[experimental] C (diamond, type IIa, maximum near 80 K, 80 K): thermal conductivity = 150 W/(cm K)
[experimental] Ir (Fm-3m, fcc, 273 to 373 K): thermal conductivity = 1.464 W/(cm K)
[experimental] Ir (Fm-3m, fcc, 295 K): thermal conductivity = 1.45 W/(cm K)
[experimental] C (Fd-3m, diamond, type I, 300 K): thermal conductivity = 8.95 W/(cm K)
[experimental] AlN (substrate, typical value): thermal conductivity = 2.3 W/(cm K)
[experimental] AlSb (F-43m, zincblende): thermal conductivity = 0.59 W/(cm K)
[experimental] Mg2SiO4 (forsterite, 373 K): thermal conductivity = 0.046 W/(cm K)
[experimental] PtSb2 (total, about 25% from carriers, 300 K): thermal conductivity = 0.4 W/(cm K)
[experimental] SiO2 (amorphous, quartz glass, 500 K): thermal conductivity = 0.0162 W/(cm K)
[experimental] C (graphite, pyrolytic graphite, along c, 2000 K): thermal conductivity = 0.00807 W/(cm K)
[experimental] GaN (freestanding, 200 um thick, 298 K): thermal conductivity = 2.3 W/(cm K)
[experimental] Sn (I41/amd, β (white tin, tetragonal), 273 K): thermal conductivity = 0.63 W/(cm K)
[experimental] TiO2 (P42/mnm, rutile, recommended value, 99.997% pure, in the basal plane, 300 K): thermal conductivity = 0.074 W/(cm K)
[experimental] Be (polycrystal, commercial grade I-70A): thermal conductivity = 1.93 W/(cm K)
[experimental] Y3Fe5O12 (specimen cross-section 1.26 mm2, along [210], 2.9 K): thermal conductivity = 0.0225 W/(cm K)
[experimental] Gd2O3: thermal conductivity = 0.1 W/(cm K)
[experimental] AgI (290 K): thermal conductivity = 0.004 W/(cm K)
[experimental] Si (300 K): thermal conductivity = 1.57 W/(cm K)
[experimental] Ga0.3In0.7Sb (polycrystal, 300 K): thermal conductivity = 0.06 W/(cm K)
[experimental] Sn (β (white tin), 298 K): thermal conductivity = 0.6 W/(cm K)
[experimental] Y3Al5O12 (Ia-3d, garnet, lightly Cr4+-doped): thermal conductivity = 0.13 W/(cm K)
[experimental] Al2O3 (ceramic, 99 wt% Al2O3 ceramic, 573 K): thermal conductivity = 0.159 W/(cm K)
[experimental] Dy (helical side of the transition, along c, 88 K): thermal conductivity = 0.1 W/(cm K)
[experimental] Ga0.47In0.53As (F-43m, zincblende, 300 K): thermal conductivity = 0.063 W/(cm K)